- Tl2Mo6Se6 (P63/m): unit cell (measured) c = 4.48 Å
- Zn7(OH)3(SO4)(VO4)3 (hexagonal): unit cell (measured) a = 12.81 Å, c = 5.14 Å
- UNTe (P4/nmm, PbFCl type): unit cell (measured) a = 3.93 Å, c = 7.62 Å
- Ba8Ti3Ta4O24 (P63/mcm, 8H perovskite): unit cell (measured) a = 10.03 Å, c = 18.87 Å
- Sn2.7Pb0.3Bi2Se6 (orthorhombic): unit cell (measured) a = 21.36 Å, b = 4.19 Å, c = 13.74 Å
- Na3CrF6 (cryolite type): unit cell (measured) a = 5.49 Å, b = 5.7 Å, c = 7.91 Å
- MgGdZn (P-3m1, γ' hcp, precipitate in Mg alloy): unit cell (measured) a = 3.2 Å
- Cr5Te6 (powder, I2/m setting, 4.2 K): unit cell (measured) a = 6.86 Å, b = 3.95 Å, c = 12.27 Å
- TiC0.7: unit cell (measured) a = 4.32 Å
- Cu3BiS3 (wittichenite): unit cell (measured) a = 7.72 Å, b = 10.39 Å, c = 6.72 Å
- Ce(Co0.334Rh0.666)2: unit cell (measured) a = 7.43 Å
- K2SiF6 (Fm-3m, hieratite): unit cell (measured) a = 8.13 Å